BeO (P63mc, B4 (α-ZnS type), 298 K) by measurement -> elastic constant C13 88.48 GPa